Reported measurements

[experimental] Sn (white tin): superconducting temperature = 3.729 K
[experimental] Mo3Si: superconducting temperature = 1.3 K
[experimental] Ta3Sb (Pm-3n, A15, composition approximate): superconducting temperature = 0.7 K
[experimental] Tc0.977Cr0.023 (hcp): superconducting temperature = 6.97 K
[experimental] C2Na (metastable phase synthesised at 37 kbar, midpoint): superconducting temperature = 5 K
[experimental] Bi2Sr2CaCu2O8 (nominal ideal oxygen content): superconducting temperature = 80 K
[experimental] TlSrLaCuO5 (approximate value): superconducting temperature = 40 K
[experimental] Nb (after 2 MeV 4He irradiation, 1E17 per cm2): superconducting temperature = 9.1 K
[experimental] GdMo6Se8 (hR15 (Mo6PbS8 type)): superconducting temperature = 5.6 K
[experimental] TiO (Fm-3m, NaCl type): superconducting temperature = 0.68 K
[experimental] V3Si (fast-neutron irradiated 4x10^20 cm^-2, annealed 800 C): superconducting temperature = 15.85 K
[experimental] Tl2Ba2Ca2Cu3O10 (ceramic, 2223, tetragonal, zero resistance; annealed 80 h at 750 C in sealed evacuated quartz; nominal Tl1.7Ba2Ca2.3Cu3Oz): superconducting temperature = 124.8 K
[experimental] TiO (NaCl type): superconducting temperature = 0.58 K
[experimental] Tc0.9978Co0.0022 (hcp): superconducting temperature = 7.77 K
[experimental] Pb (natural isotopic composition): superconducting temperature = 7.2 K
[experimental] YBa2Cu3O7 (perovskite-type, oxygen content 7-x): superconducting temperature = 90 K